Experimental results

When Sm2O3 is measured, the density is 7.68 g/cm³. When AlPO4 (berlinite (trigonal), from lattice parameters) is measured, the density is 2.62 g/cm³. Researchers measured ZrC (face-centred cubic) and found that its density is 6.62 g/cm³. Researchers measured Hf (given as specific gravity, 293 K) and found that its density is 13.3 g/cm³. When Ta5Si3 (I4/mcm, β, D8m) is measured, the density is 13.1 g/cm³. When RhF6 is measured, the density is 3.1 g/cm³. Researchers measured Lu3Al5O12 (Ia-3d, garnet) and found that its density is 6.72 g/cm³. When Si (773 K) is measured, the density is 2.3264 g/cm³. Researchers measured AlNH4(SO4)2(H2O)12 (ammonium alum) and found that its density is 1.65 g/cm³. When Pu (δ, in the phase's stability range above 319 C) is measured, the density is 15.9 g/cm³. When FeWO4 (P2/c, ferberite) is measured, the density is 7.51 g/cm³. When TlNO3 (orthorhombic) is measured, the density is 5.55 g/cm³. When Mg1.84Fe0.16SiO4 (298 K) is measured, the density is 3.31 g/cm³. When Zn2(AsO4)(OH) (adamite, synthetic crystals) is measured, the density is 4.475 g/cm³. Researchers measured Sm (R-3m, Sm type, rhombohedral, 298 K) and found that its density is 7.537 g/cm³. Researchers measured Te (rhombic, 293 K) and found that its density is 6.24 g/cm³. When CuLaPbS3 (orthorhombic, calculated from lattice parameters) is measured, the density is 6.341 g/cm³. When Ca4Mg(AsO3OH)2(AsO4)2(H2O)4 (irhtemite, measured specific gravity) is measured, the density is 3.09 g/cm³. When BaB2O4 (X-ray density) is measured, the density is 3.751 g/cm³. Researchers measured Sr3S(GeOS3) (orthorhombic, calculated from X-ray cell) and found that its density is 3.862 g/cm³. When CuSO4(H2O)5 (triclinic, 298 K) is measured, the density is 2.28 g/cm³. When BaZrSi3O9 (bazirite, given as specific gravity) is measured, the density is 3.82 g/cm³. Researchers measured Ca4Al2(OH)12(CO3)(H2O)5 (monocarboaluminate) and found that its density is 2.17 g/cm³. Researchers measured AsSb (R-3m, allemontite) and found that its density is 6.277 g/cm³. Researchers measured HBO2 (II, monoclinic) and found that its density is 2.04 g/cm³. When Er2PbS4 (orthorhombic, calculated from X-ray cell) is measured, the density is 6.616 g/cm³. When Zr(SO4)2(H2O)4 (Fddd, orthorhombic) is measured, the density is 2.8 g/cm³. When RbMn(BeF3)3 (P-6c2, powder, benitoite type, X-ray density) is measured, the density is 2.86 g/cm³. Researchers measured CoH(PF3)4 (C2/c, X-ray density, crystal grown at about -125 C) and found that its density is 2.49 g/cm³. When Cu (polycrystal, oxygen-free high-conductivity, annealed) is measured, the density is 8.94 g/cm³. Researchers measured CaO (lime, cubic) and found that its density is 3.4 g/cm³. Researchers measured Sr(NO2)2(H2O) (273 K) and found that its density is 2.41 g/cm³.